Laboratory data

[measured] KFe7(OH)7(PO4)5(H2O)8 (at 589 nm, greatest principal value): refractive index = 1.8
[measured] Al2O3 (R-3c, at 589 nm, corundum, average over directions): refractive index = 1.76
[measured] PbMoO4 (at 589 nm, wulfenite, in the basal plane): refractive index = 2.404
[measured] Ca3OSiO4 (at 589 nm, middle principal value): refractive index = 1.722
[measured] ZnFe2(AsO4)2(OH)2 (at 589 nm, only one index listed): refractive index = 1.94
[measured] K2Mg5Al(OH)4Si5Al3O20 (at 589 nm, eastonite, least principal value): refractive index = 1.542
[measured] Si3N4 (amorphous, film, LPCVD, 4-8 at% H): refractive index = 2.01
[measured] SiO2 (amorphous, at 2100 nm): refractive index = 1.436